Measured properties

| formula | melting point [°C], measured |
|---|---|
| Al (>99% purity) | 650 |
| MgF2 (tetragonal) | 1266 |